Reported measurements

| composition | ordered moment [μB], measured |
|---|---|
| Eu (bcc, helicoidal structure, for Eu) | 5.9 |
| Nd2Mo2O7 (pyrochlore, low temperature, for Mo) | 1.3 |